composition	Young's modulus (experimental) [GPa]
SiO2 (amorphous, fused silica, Berkovich unloading, Poisson's ratio assumed 0.17, 298 K)	71
MoSi2 (293 K)	422
W (Im-3m, bcc, 773 K)	379
MgAl2O4 (Fd-3m, ceramic, spinel, Al2O3:MgO ratio 1.06)	274